Measured properties

formula, source, hyperfine field [T]
"Ni (very dilute Ir impurity in Ni host, field sign negative, for Ir, 4.2 K)", measured, 46
"FeF2 (low-temperature saturation value, for Fe)", measured, 32.9
"Ce3Fe25Cr4 (Fe site type 5, for Fe, 4.2 K)", measured, 12.7
"Pr2Fe17 (R-3m, Th2Zn17 type, 9d site, second of two inequivalent sextets, for Fe, 85 K)", measured, 30.6
"TmFe4B (6i site, 0 B neighbours, for Fe, 300 K)", measured, 22.8
PrCo2Si2 (for Pr), measured, 319
"TbMn6Sn5.4Ga0.6 (Sn-2c site, moments along c, for Sn, 167 K)", measured, 28.4
"FeOOH (Pnma, goethite, very high crystallinity, for Fe, 80 K)", measured, 50
"Fe2O3 (α, first of two fitted components, for Fe, 298 K)", measured, 51.8
"FePd (polycrystal, disordered, mean field, as-rolled foil, long-range order parameter 0, for Fe, 298 K)", measured, 32.9
"FeOOH (akaganeite (β), third of three sextets, for Fe, 4.2 K)", measured, 47.3
"Fe0.9Cu0.1 (powder, bcc, average over field distribution, ball-milled nanocrystalline solid solution, for Fe, 78 K)", measured, 33.63
"FeGe (monoclinic, FeII site, for Fe, 0 K)", measured, 9.6
"BaFe12O19 (hexaferrite, 4f1 site, for Fe, 80 K)", measured, 52.9
"FeRh (bcc-FeRh, bulk site of antiferromagnetic ribbon, after inducing exchange bias, for Fe)", measured, 25.2
"KFeF3 (powder, for Fe, 4.2 K)", measured, 18.19
"Fe82Mn2B16 (amorphous, mean of distribution, metallic glass, for Fe, 298 K)", measured, 24.3
"Fe2O3 (powder, hematite, formed by heating ferrihydrite to 673 K, for Fe)", measured, 50.9
"Fe (dilute impurity in iron host, for Cu)", measured, 21.8
"Y2Fe14B (4e site, for Fe, 298 K)", measured, 25.8
"Tb3Fe5O12 (garnet, tetrahedral d site, for Fe, 260 K)", measured, 41.5
"LuFe2 (Fd-3m, cubic Laves, for Fe, 80 K)", measured, 21.5
"CaFeO3 (perovskite, site I, Fe(4-δ)+, charge disproportionated, for Fe, 4 K)", measured, 41.6
"Y3Fe5O12 (Ia-3d, polycrystal, garnet, octahedral a site, for Fe, 300 K)", measured, 48.5